Laboratory data

As measured, Mg5(SiO4)2F1.3(OH)0.7 (chondrodite, non-standard setting, unique axis a, alpha = 109.059 deg) is found to have a unit cell of a = 4.73 Å, b = 10.25 Å, c = 7.84 Å.
As measured, CdNd (Pm-3m, CsCl type, 298 K) is found to have a unit cell of a = 3.82 Å.
LaBeAl3 (I4/mmm, BaAl4 type) was studied experimentally, and its unit cell equals a = 4.28 Å, c = 10.58 Å.
As measured, YBa2Cu3O7 (ceramic, orthorhombic 123, oxygen content 7-delta) is found to have a unit cell of a = 3.82 Å, b = 3.89 Å, c = 11.68 Å.
As measured, Al3Ti (tetragonal) is found to have a unit cell of a = 5.43 Å, c = 8.58 Å.
As measured, Al2(PO4)(VO4)(H2O)8 (schoderite) is found to have a unit cell of a = 11.4 Å, b = 15.8 Å, c = 9.2 Å.
As measured, EuZn (Pm-3m, CsCl type, 298 K) is found to have a unit cell of a = 3.81 Å.
Pu2Co (P-62m, Fe2P type) was studied experimentally, and its unit cell equals a = 7.76 Å, c = 3.65 Å.
As measured, MgAl2(PO4)2(OH)2 (lazulite) is found to have a unit cell of a = 7.14 Å, b = 7.28 Å, c = 7.23 Å.
As measured, NbSe2I2 (triclinic) is found to have a unit cell of a = 7.21 Å, b = 7.76 Å, c = 7.06 Å.
As measured, Sc2O3 (cubic) is found to have a unit cell of a = 9.85 Å.
Al3Sc (Pm-3m, L12) was studied experimentally, and its unit cell equals a = 4.11 Å.